When Zn3O(SO4)2 (298 K) is measured, the formation enthalpy is -2320.4 kJ/mol.
When MoSi2 is measured, the formation enthalpy is -132 kJ/mol.